Values from experiment

formula, source, unit cell
"Cr5B3 (I4/mcm, D8_l (Cr5B3 type))", measured, a = 5.48 Å
Ba2CaCoV2F14 (BaMnGaF7 type), measured, "a = 13.697 Å, b = 5.384 Å"
"PrOFeAs (P4/nmm, undoped, 298 K)", measured, c = 8.595 Å
"Fe2(SO4)3 (R-3, rhombohedral)", measured, "a = 8.236 Å, c = 22.179 Å"
"Ni3Se2 (R32, α, heazlewoodite type)", measured, c = 7.26 Å
"KMoF6 (powder, tetragonal, KNbF6 type)", measured, c = 9.98 Å
BaZrO3 (perovskite), measured, a = 4.194 Å
TaP2 (NbAs2 type), measured, "a = 8.861 Å, b = 3.268 Å, c = 7.488 Å"
"CsCl (Fm-3m, β, NaCl type)", measured, a = 6.94 Å
Cs4Ge2S8 (monoclinic), measured, "a = 14.721 Å, b = 7.364 Å, c = 9.82 Å"
Mg6Al2(OH)16CO3(H2O)4 (manasseite), measured, "a = 6.12 Å, c = 15.34 Å"
"WSi2 (I4/mmm, body-centered tetragonal)", measured, "a = 3.22 Å, c = 7.87 Å"
"Hf (P63/mmc, α, hcp)", measured, "a = 3.195 Å, c = 5.051 Å"
"NaZnF3 (powder, tetragonal perovskite type)", measured, a = 7.76 Å
CuTb3GeSe7 (hexagonal), measured, "a = 10.294 Å, c = 6.039 Å"
Sb2Te3, measured, a = 4.26 Å
"Ca8MgEu(PO4)7 (R-3c, β-Ca3(PO4)2 type (whitlockite))", measured, "a = 10.362 Å, c = 37.099 Å"
Ni3Sn2S2 (rhombohedral), measured, c = 13.196 Å
"FeCr2O4 (Fd-3m, chromite)", measured, a = 8.379 Å
"(YS)1.23NbS2 (misfit layer, NbS2 sublattice, C2)", measured, "a = 3.322 Å, b = 5.662 Å, c = 11.13 Å"
"Fe3B (orthorhombic, Fe3C type)", measured, "a = 4.45 Å, b = 5.437 Å, c = 6.657 Å"
CoO (face-centred cubic), measured, a = 4.24 Å
Ca8H2(PO4)6(H2O)5 (triclinic), measured, "a = 9.529 Å, b = 18.994 Å, c = 6.855 Å"
KAlSi3O8 (high sanidine), measured, c = 7.174 Å
WP (orthorhombic), measured, a = 5.717 Å
"Mo12Cu3Al11C6 (P63/mmc, κ-carbide)", measured, c = 7.865 Å
"Co3O4 (Fd-3m, spinel)", measured, a = 8.07 Å
"Tl0.5Bi0.5Sr2CaCu2O7 (P4/mmm, polycrystal, nominal Tl:Bi 1:1, oxygen content uncertain)", measured, "a = 3.796 Å, c = 12.113 Å"
Tl4PbTe3 (tetragonal), measured, "a = 8.84 Å, c = 13.06 Å"
Gd2SiO5 (monoclinic P21/c), measured, "a = 9.131 Å, b = 7.045 Å, c = 6.749 Å"
Si (298 K), measured, a = 5.431 Å
"Se (red β, monoclinic)", measured, "a = 9.31 Å, b = 8.07 Å, c = 12.85 Å"